Laboratory data

In the laboratory, Si (600 K) shows a linear thermal expansion coefficient of 3.68 10⁻⁶/K.
In the laboratory, Al2O3 (ceramic, 99% alumina, sintered, not fully dense, 298 to 1273 K) shows a linear thermal expansion coefficient of 8.2 10⁻⁶/K.
In the laboratory, CaMgSi2O6 (C2/c, diopside, along a*, 297 to 1273 K) shows a linear thermal expansion coefficient of 6.1 10⁻⁶/K.
In the laboratory, Ba0.5Sr0.5Co0.2Fe0.8O3 (Pm-3m, ceramic, includes chemical expansion from oxygen loss, in air, between room temperature and 900 C, oxygen content nominal) shows a linear thermal expansion coefficient of 26 10⁻⁶/K.
According to lab measurements, U (along b, 300 K) has a linear thermal expansion coefficient of 0.4 10⁻⁶/K.
According to lab measurements, ZrO2 (monoclinic) has a linear thermal expansion coefficient of 7.7 10⁻⁶/K.
In the laboratory, Ir (polycrystal, 273 to 1973 K) shows a linear thermal expansion coefficient of 8.7 10⁻⁶/K.
In the laboratory, TbB12 (300 to 1300 K) shows a linear thermal expansion coefficient of 5 10⁻⁶/K.